Values from experiment

- Ti3B4 (Ta3B4 type): unit cell (experimental) c = 3.041 Å
- MgFe4(SO4)6(OH)2(H2O)20 (magnesiocopiapite): unit cell (experimental) a = 7.34 Å
- GeSe (β, distorted black phosphorus type): unit cell (experimental) a = 4.388 Å, b = 10.825 Å, c = 3.833 Å
- Sb2(SO4)3: unit cell (experimental) a = 13.12 Å, b = 4.75 Å, c = 17.55 Å